Values from experiment

By experiment, one obtains for Ni0.866Pd0.134 (chemical interdiffusion, for Ni, 900 to 1200 K) a diffusion prefactor D0 of 0.11 cm²/s.